Task: give the experimental result for Pb0.66Tl0.34 (for Tl, 480 to 598 K).
Answer: diffusion prefactor D0 0.193 cm²/s

Task: give the experimental result for KAlSi3O8 (adularia, Or98 composition, for O, 623 to 973 K).
Answer: diffusion prefactor D0 4.5e-08 cm²/s

Q: What diffusion prefactor D0 has been measured for Si (singly positive defect component, equilibrium, for Ga)?
A: 28.5 cm²/s.

Q: What diffusion prefactor D0 has been measured for Si (interstitial oxygen, normal diffusion; combined internal friction, stress-induced dichroism and diffused profiles, for O)?
A: 0.13 cm²/s.

Q: What diffusion prefactor D0 has been measured for Ir (fcc, for Ir)?
A: 0.36 cm²/s.

Q: What diffusion prefactor D0 has been measured for Ti (polycrystal, β, 98.94% pure, for Mo, 1373 to 1833 K)?
A: 0.24 cm²/s.

Q: What diffusion prefactor D0 has been measured for Pd (bulk self-diffusion, from surface step fluctuations, for Pd)?
A: 0.2 cm²/s.

Q: What diffusion prefactor D0 has been measured for RbAl11O17 (β-Al2O3, for Rb, in the basal plane, 473 to 673 K)?
A: 3.4e-05 cm²/s.

Q: What diffusion prefactor D0 has been measured for AgAl11O17 (β-alumina, for Ag, in the basal plane, 473 to 673 K)?
A: 0.000165 cm²/s.

Task: give the experimental result for Si (intrinsic (low dopant concentration), for As).
Answer: diffusion prefactor D0 22.9 cm²/s

Q: What diffusion prefactor D0 has been measured for Ge (for Li, 573 to 773 K)?
A: 0.0091 cm²/s.

Task: give the experimental result for Fe (fcc, for H).
Answer: diffusion prefactor D0 0.01 cm²/s

Task: give the experimental result for Ti (α, for H, 298 to 373 K).
Answer: diffusion prefactor D0 0.06 cm²/s

Q: What diffusion prefactor D0 has been measured for Si (low impurity concentration, for B, along [111])?
A: 25 cm²/s.

Task: give the experimental result for Fe0.999988Pb0.000012 (for Fe, 1023 to 1163 K).
Answer: diffusion prefactor D0 34.2 cm²/s

Task: give the experimental result for Ge (for Sb, 993 to 1173 K).
Answer: diffusion prefactor D0 0.22 cm²/s